- Sb2Te3: thermal conductivity (measured) 1.9 W/(m K)